The conduction band of KTiNbO5 lies 3.6 eV above its valence band. With a bandgap of 10.8 eV, KF is an insulator. KH3(SeO3)2 is a wide-gap material. Its bandgap is about 4.88 eV. The accepted value for the bandgap of KCeSe4 is around 1.59 eV.